Values from experiment

[lab-measured] SiC (3C, donor, for V, 300 K): defect level below the conduction band = 0.66 eV
[lab-measured] SiC (film, 4H, donor, cubic site, sublimation-grown film, net doping 2e17 cm-3, for N): defect level below the conduction band = 0.08 eV
[lab-measured] Si (acceptor, 0/- transition, for interstitial C): defect level below the conduction band = 0.1 eV
[lab-measured] Si (for As-vacancy pair): defect level below the conduction band = 0.47 eV
[lab-measured] Si (donor, thermal emission energy, for oxygen donor (450 C heat treatment)): defect level below the conduction band = 0.07 eV
[lab-measured] Al2O3 (neutral F-Mg centre, for F centre associated with Mg): defect level below the conduction band = 4 eV
[lab-measured] Si (electron-irradiated, for phosphorus-vacancy pair): defect level below the conduction band = 0.44 eV
[lab-measured] Si (substitutional double donor, first ionization (0/+), for Te): defect level below the conduction band = 0.2 eV
[lab-measured] Si (interstitial Cr, donor, for Cr): defect level below the conduction band = 0.2 eV
[lab-measured] GaAs (donor on As site, for S): defect level below the conduction band = 0.006 eV
[lab-measured] Ge (acceptor, substitutional, for Au): defect level below the conduction band = 0.04 eV
[lab-measured] GaAs (F-43m, zincblende, donor, for Sn): defect level below the conduction band = 0.0058 eV
[lab-measured] Si (nitrogen-related level, as-grown float-zone n-type, for N): defect level below the conduction band = 0.2 eV
[lab-measured] Ge (acceptor, -/2-, substitutional, uncorrected for capture activation, for Ag): defect level below the conduction band = 0.3 eV
[lab-measured] SiC (P63mc, 4H, acceptor, for Cr): defect level below the conduction band = 0.74 eV
[lab-measured] Si (doubly negative charge state, electron-irradiated, for divacancy): defect level below the conduction band = 0.25 eV